Reported measurements

By experiment, one obtains for MnS (alabandite, 298.15 K) a formation enthalpy of -214 kJ/mol.
By experiment, one obtains for FeSi2 (beta-lebanite) a formation enthalpy of -81 kJ/mol.
Measurements on Cr2O3 (298 K) yield a formation enthalpy of -1120 kJ/mol.
Measurements on CrO3 yield a formation enthalpy of -583 kJ/mol.